Values from experiment

composition, source, superconducting temperature [K]
W, experimental, 0.015514
YBa2Cu4O8 (zero resistance), experimental, 85
Bi3Te, experimental, 1
"Tl2Ba2Ca2Cu3O10 (ceramic, 2223, tetragonal, zero resistance; annealed 80 h at 750 C in sealed evacuated quartz; nominal Tl1.7Ba2Ca2.3Cu3Oz)", experimental, 124.8
Ca3Rh4Ge13 (cP40 (Pr3Rh4Sn13 type)), experimental, 2.1
"Mo0.12Si0.25V0.63 (Pm-3n, A15)", experimental, 5.1
La1.875Sr0.125CuO4, experimental, 28
Nb, experimental, 9.288
(Mo0.6Ru0.4)84B16 (amorphous), experimental, 6.4
"Ba2YCu3O6.75 (onset, approximate)", experimental, 60
Ta10Mo25Cr10Re35Ru20 (tetragonal), experimental, 4.41
"AlMo3 (Pm-3n, A15)", experimental, 0.58
"Hg0.85S0.15Ba2CuO4.3 (P4/mmm, polycrystal, Hg-1201, onset, as-prepared, nominal composition, excess oxygen undetermined)", experimental, 62
"Bi2Sr2Ca4Cu5O14 (film, as-grown MBE film, cation ratio off ideal, oxygen content not determined)", experimental, 30
"Rb2CsC60 (Fm-3m, fcc, cryolite structure)", experimental, 31.3
"V3Si (film, A-15, saturated value after heavy 2 MeV 4He irradiation damage)", experimental, 2.2
"Mo (film, maximum reported for thin films)", experimental, 6.7
In, experimental, 3.37
Nb3Sn (highest reported), experimental, 18.3
"Nb3Sn0.81Ge0.19 (Pm-3n, Cr3Si type)", experimental, 14.3
"YBa2Cu3O7 (film, a(b)-axis oriented film on LaSrGaO4(100))", experimental, 85
YBa2Cu4O8 (nominal oxygen content), experimental, 80
Nb3Si, experimental, 19
Cl3Mo6Se8 (Chevrel (PbMo6S8 type)), experimental, 9.1
Am, experimental, 0.8
"GeTe (film, degenerate p-type, approximate, depends on hole concentration)", experimental, 0.4
Os, experimental, 0.7
"Ba2Eu0.75Y0.25Cu3O7 (orthorhombic 1-2-3 perovskite, transition midpoint; oxygen content printed as 6+x, O7 nominal)", experimental, 95
Bi2Sr2CaCu2O8 (2212), experimental, 84
"V0.5Ti0.45Ta0.05 (β, bcc)", experimental, 7
"Bi2Pb0.3Sr2Ca2Cu2.6Co0.4O10.2863 (ceramic, Bi-2223, orthorhombic, nominal composition, sample 69% Bi-2223 with Bi-2212, sintered at 830 C)", experimental, 114
"LiFeAs (approximate, undoped)", experimental, 18